Values from experiment

FeSb2 (marcasite type) | experimental | unit cell c = 6.53 Å
NiAl (simple cubic) | experimental | unit cell a = 2.88 Å
(Cu0.5C0.5)2Ba3Ca4Cu5O15 (P4/mmm) | experimental | unit cell a = 3.857 Å, c = 25.067 Å
K2Mo6S6 (P63/m) | experimental | unit cell c = 4.41 Å
CaMn(SiO3)2 (bustamite, triclinic) | experimental | unit cell a = 7.736 Å, b = 7.157 Å, c = 13.824 Å
CuScSi (P-62m, powder, Fe2P type) | experimental | unit cell a = 6.426 Å, c = 3.922 Å
MgGa2O4 (Fd-3m, polycrystal, spinel, slowly cooled) | experimental | unit cell a = 8.279 Å
InN (P63mc, wurtzite) | experimental | unit cell a = 3.54 Å, c = 5.74 Å
SiO2 (α-tridymite, variable superstructure, multiple of 4.07 A) | experimental | unit cell c = 40.78 Å
Zn4Si2O7(OH)2(H2O) (hemimorphite) | experimental | unit cell a = 8.37 Å, b = 10.719 Å, c = 5.12 Å
Rb(VO)(H2O)Ga(PO4)2 | experimental | unit cell a = 7.928 Å, b = 8.049 Å, c = 13.983 Å
CoNa6Se4 (P63mc, Na6ZnO4 type) | experimental | unit cell a = 9.306 Å, c = 7.167 Å